{"formula": "LiAl(MoO4)2 (P-1, shortest Mo-O distance, for Mo-O)", "source": "experimental", "bond length [Å]": 1.73}
{"formula": "ZnWO4 (P2/c, sanmartinite, 4 long square-planar bonds of compressed ZnO6 octahedron, for Zn-O)", "source": "experimental", "bond length [Å]": 2.11}
{"formula": "MoOCl3 (monoclinic, terminal chlorine, for Mo-Cl)", "source": "experimental", "bond length [Å]": 2.28}
{"formula": "CaNH (rocksalt-based, for Ca-N)", "source": "experimental", "bond length [Å]": 2.58}
{"formula": "Mn3Al2Si3O12 (spessartine, mean over the six bonds of the octahedral site, for Al-O)", "source": "experimental", "bond length [Å]": 1.901}
{"formula": "TmSb (Fm-3m, NaCl type (B1), for Tm-Sb)", "source": "experimental", "bond length [Å]": 3.04}
{"formula": "P (gamma-P4 (white), low-temperature modification, for P-P)", "source": "experimental", "bond length [Å]": 2.17}
{"formula": "V2O3 (metallic phase, shortest V-V pair along hexagonal c, for V-V, along c)", "source": "experimental", "bond length [Å]": 2.7}
{"formula": "OsSb2 (Pnnm, powder, marcasite, anion pair, for Sb-Sb)", "source": "experimental", "bond length [Å]": 2.889}
{"formula": "Li6BeZrF12 (shorter of two distances, for Zr-F)", "source": "experimental", "bond length [Å]": 2.05}
{"formula": "K2CrOH(CrO4)2 (P21/m, shortest K-O distance, K(2)-O(1), for K-O)", "source": "experimental", "bond length [Å]": 2.716}
{"formula": "CaS (Fm-3m, rock-salt, for Ca-S)", "source": "experimental", "bond length [Å]": 2.845}
{"formula": "NaAlSi3O8 (P-1, albite, mean of T2o site, for Si-O)", "source": "experimental", "bond length [Å]": 1.614}
{"formula": "Pd (ccp, for Pd-Pd)", "source": "experimental", "bond length [Å]": 2.75}
{"formula": "CaSn(BO3)2 (R-3, nordenskioldite, dolomite type, for Ca-O)", "source": "experimental", "bond length [Å]": 2.377}
{"formula": "Pb3(PO4)2 (C2/c, low-temperature monoclinic, P-O(2), for P-O)", "source": "experimental", "bond length [Å]": 1.56}
{"formula": "BaCrO3 (P63/mmc, 4H, Cr-O(2), for Cr-O)", "source": "experimental", "bond length [Å]": 1.952}
{"formula": "Gd2Cl2C2 (for C-C)", "source": "experimental", "bond length [Å]": 1.3}
{"formula": "BaTbO3 (monoclinic, average metal-oxygen distance in octahedron, for Tb-O)", "source": "experimental", "bond length [Å]": 2.15}
{"formula": "CsReO4 (Pnma, for Re-O, 297 K)", "source": "experimental", "bond length [Å]": 1.714}
{"formula": "HgCl2 (for Hg-Cl)", "source": "experimental", "bond length [Å]": 2.28}
{"formula": "BaBiO3 (C2/m, type 1 polymorph, monoclinic I2/m, Bi1-O1 bond, for Bi-O, 298 K)", "source": "experimental", "bond length [Å]": 2.267}
{"formula": "Mg2SiO4 (Pnma, forsterite, average over Mg2 site polyhedron, for Mg-O)", "source": "experimental", "bond length [Å]": 2.128}
{"formula": "Ca3Co2O6 (R-3c, polycrystal, K4CdCl6 type, intra-chain Co1-Co2 distance, for Co-Co, 298 K)", "source": "experimental", "bond length [Å]": 2.596}